compound	band gap (experimental) [eV]
ZnGeN2 (film, MOCVD film on sapphire, 298 K)	3.3
InSb (polycrystal, electrical and optical, 300 K)	0.2